Values from experiment

| formula | pressure derivative of the bulk modulus, experimental |
|---|---|
| Ir (Fm-3m, powder, fcc, 298 K) | 6 |
| NaAlSi2O6 (C2/c, jadeite) | 3.4 |
| RbBr | 5.4 |
| TlBr (Pm-3m, CsCl type, adiabatic, 298 K) | 6.62 |